Values from experiment

[lab-measured] V (Im-3m, (001) face, bcc, along [110]): Knoop hardness = 79 kgf/mm²
[lab-measured] MoS2 (hexagonal, on basal plane, natural molybdenite): Knoop hardness = 60 kgf/mm²
[lab-measured] Y2O3 (polycrystal, Raytran yttria): Knoop hardness = 650 kgf/mm²
[lab-measured] CeB6 (120 g load): Knoop hardness = 2350 kgf/mm²
[lab-measured] MgO (ceramic): Knoop hardness = 700 kgf/mm²
[lab-measured] TiC (film, approximate, 10 gf load, plasma CVD coating on Stellite 6B deposited at 650 °C): Knoop hardness = 3000 kgf/mm²
[lab-measured] Ta7ZrC8 (100 g load, 298 K): Knoop hardness = 1290 kgf/mm²
[lab-measured] SiC (P63mc, (1010) face, 6H, 100 g load, indenter parallel to c-axis): Knoop hardness = 2129 kgf/mm²
[lab-measured] UN (Fm-3m, B1, 100 g load): Knoop hardness = 580 kgf/mm²
[lab-measured] SiO2 (amorphous, fused silica, Corning 7940): Knoop hardness = 500 kgf/mm²
[lab-measured] Y3Al5O12 (Ia-3d, garnet, doped with 1 at% Nd): Knoop hardness = 1215 kgf/mm²
[lab-measured] Be2C (100 g load): Knoop hardness = 2400 kgf/mm²
[lab-measured] GaSb: Knoop hardness = 448 kgf/mm²
[lab-measured] SiO2 (amorphous, Type II, flame-fused quartz): Knoop hardness = 600 kgf/mm²
[lab-measured] TiO2 (P42/mnm, rutile, in the basal plane): Knoop hardness = 900 kgf/mm²
[lab-measured] Co2B (tetragonal): Knoop hardness = 1150 kgf/mm²